[lab-measured] MgTiO3 (R-3, geikielite, natural mineral, along c): refractive index = 1.95
[lab-measured] SnO2 (film, 3.6e+19 carriers per cm³, oxygen-deficient SnOx, undoped, spray-deposited): refractive index = 2